Experimental results

Experiments find that MgO (from oscillator fit to reflectance, 295 K) has a static permittivity of 9.64.
Experiments find that PbCO3 (cerussite, along c) has a static permittivity of 25.4.
Experiments find that SiO2 (amorphous, fused quartz, low frequency) has a static permittivity of 3.78.
Experiment gives BaSO4 (baryte, along c) a static permittivity of 7.7.
Experiments find that MgF2 (film, thin film about 1 um thick, at 0.1 kHz) has a static permittivity of 4.9.
Experiment gives (K0.5Na0.5NbO3)0.91(AgSbO3)0.09 (at 1 kHz, 0.75 mol% MnO2 added) a static permittivity of 1400.
Experiment gives AlN (P63mc, wurtzite, 300 K) a static permittivity of 9.14.
Experiment gives La0.5Bi0.5Mn0.67Co0.33O3 (perovskite, approximate, low-temperature plateau well below 120 K) a static permittivity of 40.
Experiments find that TiO2 (film, Al-doped) has a static permittivity of 47.
Experiment gives LiNbO3 (trigonal, constant stress (free), in the basal plane) a static permittivity of 84.
Experiments find that BaSO4 (barite, at radio frequencies, along c) has a static permittivity of 7.88.
Experiments find that Al2O3 (ceramic, 99.5% alumina substrate, microwave) has a static permittivity of 10.